Reported measurements

[experimental] Ag3AsS3 (proustite, constant strain (clamped), along c): static permittivity = 20
[experimental] PbZr0.3Ti0.7O3 (film, thin film on Pt): static permittivity = 340
[experimental] AlN (along c, 303 K): static permittivity = 11
[experimental] GaP: static permittivity = 11